Measured properties

formula, source, ferroelectric Curie temperature [°C]
"Bi2NbO5F (layer-structure oxide, ferroelectricity marked uncertain)", measured, 30
Na0.5K0.5NbO3 (ceramic), measured, 420
"PbNb2O6 (ceramic, orthorhombic K-tungsten bronze)", measured, 570
"Sr0.75Ba0.25Nb2O6 (diffuse transition, approximate)", measured, 60
BaBi2Nb2O9 (approximate), measured, 200
"KNbO3 (ceramic, tetragonal to cubic transition)", measured, 425
RbTiOPO4, measured, 829
"Ba0.856Ca0.144Ti0.9168Hf0.0832O3 (ceramic, rhombohedral-tetragonal phase boundary)", measured, 102
"Bi3TiNbO9 (ceramic, two-layer Aurivillius)", measured, 896
"Pb(Zn0.0667Nb0.1333Zr0.4Ti0.4)O3 (ceramic, perovskite)", measured, 325